Reported measurements

composition	activation energy of diffusion (measured) [kJ/mol]
Mo (lattice self-diffusion, for Mo)	437.5
Ni (for Co, 1335 to 1696 K)	285.1
Fe3C (cementite, tracer diffusion, dilute nitrogen, for N)	65
Fe (Im-3m, bcc (α), local slope near 500 °C, non-Arrhenius, for C, 773 K)	92
Cr0.26Fe0.74 (for Cr, 1223 to 1523 K)	203
MgO (representative literature value, for Be)	152
KAl3Si3O10(OH)2 (muscovite, for Ar)	180
Ag0.9975Pb0.0025 (for Pb, 973 to 1073 K)	158.4
V (for Fe, 1233 to 1618 K)	297.3
Ca2MgSi2O7 (akermanite, for O, along a, 1273 to 1573 K)	300
Pd0.8Ag0.2 (dilute hydrogen, for H, 533 to 913 K)	22.3
Li (for Li)	53.8
H2O (P63/mmc, ice Ih, for O)	60
Pb (2.0 at.% Sn, for Sn, 510 to 560 K)	110
Ni (for Ni, 1223 to 1523 K)	280.5
Pb (polycrystal, for Ni, 432 to 523 K)	45.4
NaCl (for Na, 833 to 1053 K)	158
MgO (for Mg, 1723 to 2673 K)	266.4
Cu0.69Zn0.31 (α, for Cu, 850 to 1178 K)	175.4
Fe (dilute, below 1800 K, for N)	75
Au (Fm-3m, fcc, for Au)	176
NaCl (rock salt, for Na)	150.8
Al (for Al)	144
Fe (Im-3m, α, average of literature values, for O)	96.3